Measured properties

## Nd2Si2O7 (P212121, orthorhombic P212121, shortest bond, Si(2) site, for Si-O)
Lab-measured results
bond length: 1.604 Å

## ZnIn2S4 (R3m, rhombohedral, Zn in tetrahedra, shorter distance, for Zn-S)
Lab-measured results
bond length: 2.36 Å

## BeO (for Be-O)
Lab-measured results
bond length: 1.645 Å

## K2Mo6Se6 (P63/m, Tl2Mo6Se6 type, within Mo3 triangle, for Mo-Mo)
Lab-measured results
bond length: 2.653 Å

## Nb3Ir (Pm-3n, A15, for Nb-Nb)
Lab-measured results
bond length: 2.57 Å

## BaCrO3 (P63/mmc, 14H, Cr(1)-O(1), for Cr-O)
Lab-measured results
bond length: 1.985 Å

## Zn2SnO4 (Fd-3m, spinel, for Sn-O)
Lab-measured results
bond length: 2.09 Å

## Co (hcp, for Co-Co, 293 K)
Lab-measured results
bond length: 2.506 Å

## CrK(SO4)2(H2O)12 (bond with O...O 2.66 A, angle 170 deg, for O-H)
Lab-measured results
bond length: 1.02 Å

## TbBr (for Tb-Tb)
Lab-measured results
bond length: 3.84 Å

## Fe7W6 (R-3m, μ, shortest W-W distance, for W-W)
Lab-measured results
bond length: 2.635 Å

## NaK3(PO3F)2 (for P-O)
Lab-measured results
bond length: 1.495 Å